Experimental results

By experiment, one obtains for YbCl2 (orthorhombic) a melting point of 702 °C.